{"formula": "NiF2 (P42/mnm, tetragonal, for Ni, 23 K)", "source": "measured", "ordered moment [μB]": 2}
{"formula": "FeV (ordered alloy, average Fe moment, for Fe)", "source": "measured", "ordered moment [μB]": 0.91}
{"formula": "CeAl2 (approximate amplitude of sinusoidally modulated moment (spin density wave), for Ce)", "source": "measured", "ordered moment [μB]": 0.8}
{"formula": "CoPd3 (for Pd)", "source": "measured", "ordered moment [μB]": 0.48}
{"formula": "PrFe4As12 (filled skutterudite, in 0.5 T along [001], for Pr, 2 K)", "source": "measured", "ordered moment [μB]": 1.6}
{"formula": "Fe4N (corner Fe site, approximate, for Fe)", "source": "measured", "ordered moment [μB]": 3}
{"formula": "CaV2O4 (Pnma, orthorhombic, for V, 4.2 K)", "source": "measured", "ordered moment [μB]": 1}
{"formula": "CsMnBr3 (P63/mmc, CsNiCl3 type, for Mn, 4.5 K)", "source": "measured", "ordered moment [μB]": 3.5}